Values from experiment

[experimental] Cs2(Ni(H2O)6)3(HPO3)4 (C2/m, monoclinic, average over NiO6 octahedra, for Ni-O): bond length = 2 Å
[experimental] GdClH2 (R-3m, for Gd-Cl): bond length = 2.8 Å
[experimental] NaBr (cation-anion distance, half the cubic cell edge, for Na-Br): bond length = 3 Å
[experimental] NbSe3 (P21/m, NbSe3 type, monoclinic, Nb I-Se(1), prism base, for Nb-Se): bond length = 2.6 Å
[experimental] PtSb (P63/mmc, NiAs type, for Pt-Pt): bond length = 2.7 Å
[experimental] Mn2Si2O6 (P21/c, primitive clinopyroxene, mean of 6, M2 site, for Mn-O): bond length = 2.3 Å
[experimental] (NH4)2CrO4 (Cr(VI), tetrahedral, for Cr-O): bond length = 1.7 Å
[experimental] Sm2(SO4)3(H2O)8 (to O(7), one of eight Sm-O, for Sm-O): bond length = 2.5 Å
[experimental] LiFePO4 (Pnma, olivine, shortest P-O distance, for P-O): bond length = 1.5 Å
[experimental] CuCl2CuB2O4(H2O)4 (P4/n, bandylite, long axial bond of distorted octahedron, for Cu-Cl): bond length = 2.8 Å
[experimental] Eu2O2SO4 (C2/c, powder, monoclinic C2/c, shortest of several RE-O distances, for Eu-O): bond length = 2.3 Å
[experimental] K2Pt(CN)4Cl0.30(H2O)3 (P4mm, for Pt-Pt, 298 K): bond length = 2.9 Å
[experimental] Th(NO3)4(H2O)5 (water H2O(1), both H equivalent, for O-H): bond length = 0.95 Å
[experimental] Xe (fcc, solid, zero pressure, for Xe-Xe): bond length = 4.3 Å
[experimental] (NH4)3Nb2NBr10 (P4/mnc, for Nb-N): bond length = 1.9 Å
[experimental] Mg2P2O7 (α, mean over all PO4 tetrahedra, for P-O): bond length = 1.5 Å
[experimental] Sr2Al2B2O8 (average over the Sr coordination shell, for Sr-O): bond length = 2.7 Å
[experimental] Mg5.53Fe1.47Si8O22(OH)2 (Pnma, anthophyllite, mean over T1B tetrahedron, for Si-O): bond length = 1.6 Å
[experimental] CaYb2O4 (Pnma, CaFe2O4 type, for Ca-O): bond length = 2.5 Å
[experimental] CuF2 (for Cu-F): bond length = 1.9 Å
[experimental] Mn (β, cubic, phase stable 727-1095 C, for Mn-Mn): bond length = 2.4 Å
[experimental] ZnSe (zincblende, bulk crystal value, for Zn-Se): bond length = 2.5 Å
[experimental] Mn3GaC (polycrystal, cubic antiperovskite, antiferromagnetic state, for Mn-C, 80 K): bond length = 1.9 Å
[experimental] Zr2Al3 (Fdd2, orthorhombic, shortest of this pair, for Al-Al): bond length = 2.7 Å